Values from experiment

- Eu2(MoO4)3 (orthorhombic, small-signal, along c, 298 K): static permittivity (measured) 9.5
- Sm0.5Li0.5TiO3 (ceramic, microwave frequency): static permittivity (measured) 55
- Ba3Co0.125Mg0.875Ta2O9 (ceramic, microwave frequency): static permittivity (measured) 23
- GaP (1.6 K): static permittivity (measured) 11